Values from experiment

Researchers measured Eu1.2Mo6S8 (Chevrel phase, approximate) and found that its Curie-Weiss temperature is -0.6 K.

When PrP (Fm-3m, NaCl type) is measured, the Curie-Weiss temperature is -2 K.

When Rh2MnSn (Fm-3m, L2_1 Heusler) is measured, the Curie-Weiss temperature is 412 K.

When Ti0.230Ni0.270Ga0.500 is measured, the Curie-Weiss temperature is 20 K.

Researchers measured FeAl2O4 (Fd-3m, spinel, 8% Fe on B site) and found that its Curie-Weiss temperature is -130 K.

When Pr0.6Nd0.4Al2 is measured, the Curie-Weiss temperature is 40 K.

When Fe is measured, the Curie-Weiss temperature is 1100 K.

Researchers measured NdOs4As12 (Im-3, filled skutterudite, low-temperature Curie-Weiss range, approximate) and found that its Curie-Weiss temperature is 1.2 K.

Researchers measured NpBe13 (Fm-3c, NaZn13 type) and found that its Curie-Weiss temperature is -112 K.

Researchers measured YbNi2B2C (powder, Curie-Weiss fit above 150 K) and found that its Curie-Weiss temperature is -129.6 K.

When Er3Ni7B2 (P63/mmc) is measured, the Curie-Weiss temperature is 8.4 K.

Researchers measured BiNiO3 (perovskite) and found that its Curie-Weiss temperature is -262 K.

When CdCr2S4 (Fd-3m, spinel) is measured, the Curie-Weiss temperature is 135 K.

Researchers measured ScFe6Ge6 and found that its Curie-Weiss temperature is 159 K.

Researchers measured TmP (Fm-3m, NaCl type) and found that its Curie-Weiss temperature is 0 K.

Researchers measured NdIrSi (P213, LaIrSi (ZrOS) type) and found that its Curie-Weiss temperature is 12 K.

When NdRhIn5 (along [100]) is measured, the Curie-Weiss temperature is -32 K.

Researchers measured Nd3Ga3Ge2BeO14 (P321, langasite, Curie-Weiss fit, high-temperature region) and found that its Curie-Weiss temperature is -38 K.

Researchers measured CeCu2Si2 (approximate, from high-temperature susceptibility) and found that its Curie-Weiss temperature is -150 K.

Researchers measured BiMnO3 (monoclinic distorted perovskite) and found that its Curie-Weiss temperature is 130 K.

Researchers measured GdPt2Si2 and found that its Curie-Weiss temperature is -5 K.

When Dy0.8Er0.2Al2 is measured, the Curie-Weiss temperature is 55 K.

Researchers measured NH4Fe(SO4)2(H2O)12 and found that its Curie-Weiss temperature is -0 K.

When (Nb0.3Mo0.7)0.99Fe0.01 (Im-3m, bcc) is measured, the Curie-Weiss temperature is -4 K.